Experimental results

## Pb2(UO2)3(PO4)2(OH)4(H2O)3 (P21/m, dumontite)
Experimental results
density: 5.65 g/cm³

## NbC (γ, fcc (rock-salt))
Experimental results
density: 7.82 g/cm³

## K6Al4Si8O25(H2O) (P21, lithosite, calculated from X-ray cell)
Experimental results
density: 2.54 g/cm³

## Al (Fm-3m, fcc, given as specific gravity)
Experimental results
density: 2.7 g/cm³